Laboratory data

Researchers measured CaLi0.175Nb0.525Ti0.3O3 (ceramic, at microwave frequency) and found that its static permittivity is 44.
When Al2O3 is measured, the static permittivity is 9.5.
Researchers measured SiO2 (amorphous, at 10 GHz, 298 K) and found that its static permittivity is 3.8.
Researchers measured BaTiO3 (ceramic, eps33, poled ceramic) and found that its static permittivity is 1700.
Researchers measured SiO2 (α-quartz, constant stress (free), in the basal plane, 293 K) and found that its static permittivity is 4.5.
Researchers measured Fe3O4 (magnetite, at 0.1-10 MHz, 298 K) and found that its static permittivity is 20.
Researchers measured (Bi0.5Na0.5TiO3)0.92(BaTiO3)0.08 (at 1 kHz, 0.3 wt% MnO added) and found that its static permittivity is 1600.
Researchers measured Hf0.5Zr0.5O2 (film, 10 nm film, 1 kHz, zero bias, oxygen-rich (10 s ozone dose), ferroelectric) and found that its static permittivity is 36.
When BaFeF4 (at 100 MHz, along b, 298 K) is measured, the static permittivity is 17.
When KAlSi3O8 (orthoclase (adularia), radio frequency, along b) is measured, the static permittivity is 5.8.
When CaCO3 (R-3c, calcite, along c, 298 K) is measured, the static permittivity is 7.6.
When NaCl (Fm-3m, rock salt) is measured, the static permittivity is 5.6.
When LiBr (Fm-3m, NaCl structure, 300 K) is measured, the static permittivity is 13.
Researchers measured CaTi0.5(Mg0.3333Nb0.6667)0.5O3 (ceramic, microwave frequency) and found that its static permittivity is 54.
Researchers measured ZnO (along the applied modulator field) and found that its static permittivity is 8.2.
Researchers measured LiGaO2 (orthorhombic, point group mm2, unclamped (constant stress), along a) and found that its static permittivity is 7.2.
Researchers measured HfO2 (film, at 10 kHz, 3-10 nm ALD films grown with O3 on Ge) and found that its static permittivity is 17.
Researchers measured PI3 (at 375 MHz, 293 K) and found that its static permittivity is 3.7.
Researchers measured (CaTiO3)0.73(NdAlO3)0.27 (ceramic, perovskite, at microwave frequency) and found that its static permittivity is 45.
When C (diamond, type I, at 1 kHz, 300 K) is measured, the static permittivity is 5.9.
When LiTaO3 (trigonal, along c) is measured, the static permittivity is 44.
When AgBr (long-wave electrical value) is measured, the static permittivity is 12.
Researchers measured LiNbO3 (film, thin film) and found that its static permittivity is 46.
When SiO2 (amorphous, film, wet thermal oxide, at 1 MHz) is measured, the static permittivity is 3.8.
When SiO2 (amorphous, fused silica, representative value, very low audio frequency, 298 K) is measured, the static permittivity is 3.8.
When FeO is measured, the static permittivity is 14.
When SnO2 (in the basal plane) is measured, the static permittivity is 14.
When AgCN (293 K) is measured, the static permittivity is 5.6.
When ZrO2 (film, tetragonal, CVD film) is measured, the static permittivity is 22.
When PbS (approximate value) is measured, the static permittivity is 161.
When KNbO3 (orthorhombic perovskite, clamped, along b, 295 K) is measured, the static permittivity is 780.
When ZnSe (cubic, constant stress, 298 K) is measured, the static permittivity is 9.1.